Values from experiment

formula, source, unit cell
"La0.45Sr0.55MnO3 (film, epitaxially strained on SrTiO3 (001))", experimental, "a = 3.91 Å, c = 3.79 Å"
Cd2GaTe3I (cubic), experimental, a = 6.28 Å
"AgZn (Pm-3m, CsCl type)", experimental, a = 3.16 Å
"RuAsTe (arsenopyrite type, 298 K)", experimental, c = 6.4 Å
"TiO2 (P42/mnm, rutile)", experimental, c = 3 Å
"MoS2 (hexagonal, 298 K)", experimental, "a = 3.15 Å, c = 12.32 Å"
"Zr (bcc, high-temperature phase, above 862 C)", experimental, a = 3.61 Å
"Nd0.6Sr0.4Mn0.3Co0.7O3 (powder, orthorhombic perovskite, 298 K)", experimental, "a = 5.45 Å, b = 7.67 Å, c = 5.41 Å"
"NdCo10SiC0.5 (I41/amd, BaCd11 type)", experimental, "a = 9.87 Å, c = 6.38 Å"
"WO2 (monoclinic, MoO2 type)", experimental, "a = 5.56 Å, b = 4.88 Å, c = 5.55 Å"
"Li2VSe2 (1T, 300 K)", experimental, "a = 4.02 Å, c = 6.44 Å"
"Ba0.5Sr1.5K0.25Na0.75Nb5O15 (ceramic, tetragonal tungsten bronze)", experimental, "a = 12.41 Å, c = 3.93 Å"
"Nb0.2Ti0.8 (polycrystal, bcc, cold-worked wire)", experimental, a = 3.29 Å
"LaFe11.4Si1.6 (Fm-3c, NaZn13 type, high-temperature paramagnetic state, near Curie temperature)", experimental, a = 11.48 Å
Lu2SiO5 (monoclinic C), experimental, "a = 14.24 Å, b = 6.63 Å, c = 10.23 Å"
LiMnPO4 (lithiophyllite), experimental, "a = 4.74 Å, b = 10.46 Å, c = 6.1 Å"
"Y2Ir1.9Ru0.1O7 (Fd-3m, polycrystal, pyrochlore, 298 K)", experimental, a = 10.24 Å
"Na3MgBr(CO3)2 (northupite type, synthetic)", experimental, a = 14.2 Å
"Al2S3 (P63mc, β, wurtzite (disordered))", experimental, "a = 3.58 Å, c = 5.83 Å"
"Ti7O13 (polycrystal, triclinic Magneli phase, triclinic, alpha 66.35, beta 56.94, gamma 107.92 deg; phase in carbon-containing composite)", experimental, "a = 5.53 Å, b = 7.15 Å, c = 38.25 Å"
"Pd3Sn2 (P63/mmc, stannopalladinite)", experimental, "a = 4.39 Å, c = 5.66 Å"
"InN (F-43m, film, zincblende, film containing both wurtzite and zincblende polytypes)", experimental, a = 4.98 Å
"Al (Fm-3m, fcc)", experimental, a = 4.04 Å
NaI(H2O)2 (triclinic), experimental, "a = 7.15 Å, b = 7.17 Å, c = 6.03 Å"
K2Pd(OH)6 (R-3), experimental, "a = 6.38 Å, c = 12.74 Å"
"AgPb4Sb4S10 (zoubekite, orthorhombic)", experimental, "a = 18.7 Å, b = 6.49 Å, c = 4.58 Å"
"NH3 (solid, 193.15 K)", experimental, a = 5.19 Å
Pb2Sb2S5 (orthorhombic), experimental, c = 4.04 Å
"Co2VSn (Fm-3m, L2_1 Heusler)", experimental, a = 5.96 Å
"PdHg (P4/mmm, potarite, tetragonal)", experimental, "a = 3.02 Å, c = 3.71 Å"
"Cs (Im-3m, bcc, 78 K)", experimental, a = 6.07 Å
Be4Pr9O20 (orthorhombic), experimental, "a = 9.54 Å, b = 6.56 Å, c = 7.23 Å"